Reported measurements

## CaCu3Ge4O12 (Im-3, CaCu3Mn4O12 type)
Measured results
unit cell: a = 7.2 Å

## Nd1.4Sr1.6Cu2O5.79 (powder)
Measured results
unit cell: a = 3.78 Å, b = 11.37 Å, c = 20.13 Å

## Pr6Al3.33Se14 (hexagonal Ce6Al3.33S14 type)
Measured results
unit cell: a = 10.28 Å, c = 6.2 Å

## BaGeOS2 (orthorhombic)
Measured results
unit cell: b = 8.41 Å

## K4Re2OCl10(H2O) (tetragonal)
Measured results
unit cell: a = 7.07 Å, c = 17.72 Å

## SiO2 (α cristobalite)
Measured results
unit cell: a = 4.97 Å, c = 6.92 Å

## La0.95Dy0.05Mn0.95Zn0.05O3 (polycrystal, orthorhombic Pbnm)
Measured results
unit cell: a = 5.54 Å, b = 5.5 Å, c = 7.79 Å

## La1.85Ce0.15CuO4 (I4/mmm, film, T', as-deposited epitaxial film on SrTiO3(100), oxygen content not determined)
Measured results
unit cell: c = 12.41 Å

## Nb6Cl14
Measured results
unit cell: a = 12.25 Å, b = 11.02 Å, c = 13.49 Å

## ErFe1.78V0.22H4.18 (Fd-3m, powder, MgCu2 type)
Measured results
unit cell: a = 7.92 Å

## CaAl2Si4O12(H2O)3.5 (laumontite (leonhardite), partially dehydrated, 14 H2O per cell)
Measured results
unit cell: a = 14.77 Å, b = 13.09 Å, c = 7.58 Å

## AgGaSnSe4 (tetragonal)
Measured results
unit cell: c = 10.82 Å